Measured properties

Experiment gives ZrV2 (Laves) a superconducting temperature of 9.6 K.
Experiment gives Nb4N3 a superconducting temperature of 7.2 K.